{"formula": "K4MnBr6 (incongruent)", "source": "measured", "melting point [°C]": 344}
{"formula": "AlSb (F-43m, zincblende)", "source": "measured", "melting point [°C]": 1080}
{"formula": "Li2ZnSnS4", "source": "measured", "melting point [°C]": 919}
{"formula": "Cs3MnCl5", "source": "measured", "melting point [°C]": 511}
{"formula": "CrF2 (monoclinic)", "source": "measured", "melting point [°C]": 894}
{"formula": "Th(BH4)4 (melts with decomposition)", "source": "measured", "melting point [°C]": 204}
{"formula": "ZrO2 (pure, approximate)", "source": "measured", "melting point [°C]": 2760}
{"formula": "LiYF4 (incongruent)", "source": "measured", "melting point [°C]": 815}
{"formula": "YbGa2Te4 (incongruent)", "source": "measured", "melting point [°C]": 840}
{"formula": "KInSn2S6 (trigonal, congruent, approximate)", "source": "measured", "melting point [°C]": 743}
{"formula": "Ca (99.01% pure, vacuum sublimed)", "source": "measured", "melting point [°C]": 851}
{"formula": "H2O2 (solid)", "source": "measured", "melting point [°C]": -0.5}
{"formula": "KNO3", "source": "measured", "melting point [°C]": 343}
{"formula": "Cr2O3 (plasma-sprayed)", "source": "measured", "melting point [°C]": 2400}
{"formula": "AlBr3 (rhombic)", "source": "measured", "melting point [°C]": 97.5}
{"formula": "Ba3B2O6", "source": "measured", "melting point [°C]": 1383}
{"formula": "NbF5", "source": "measured", "melting point [°C]": 72}
{"formula": "Mg5Gd", "source": "measured", "melting point [°C]": 640}
{"formula": "Pt (99.9% Pt)", "source": "measured", "melting point [°C]": 1770}
{"formula": "CrCl3(H2O)6 (R-3c, violet rhombohedral isomer, (Cr(H2O)6)Cl3)", "source": "measured", "melting point [°C]": 90}
{"formula": "Bi2Se3 (hexagonal)", "source": "measured", "melting point [°C]": 710}
{"formula": "CeC2", "source": "measured", "melting point [°C]": 2290}
{"formula": "AlAs (F-43m, zincblende, at 1.0 atm vapour pressure)", "source": "measured", "melting point [°C]": 1740}
{"formula": "XeF4 (solid)", "source": "measured", "melting point [°C]": 117.1}
{"formula": "BaSi2", "source": "measured", "melting point [°C]": 1180}
{"formula": "PbSO4", "source": "measured", "melting point [°C]": 1170}
{"formula": "AlSb", "source": "measured", "melting point [°C]": 1060}
{"formula": "Xe (solid, triple point, at 612.2 Torr)", "source": "measured", "melting point [°C]": -111.8}
{"formula": "CaI2(H2O)6 (congruent, hydrate in water system)", "source": "measured", "melting point [°C]": 42}
{"formula": "TiSi2 (Fddd, C54)", "source": "measured", "melting point [°C]": 1542}
{"formula": "PbTe4O9 (incongruent)", "source": "measured", "melting point [°C]": 500}
{"formula": "VN (Fm-3m, NaCl type)", "source": "measured", "melting point [°C]": 2050}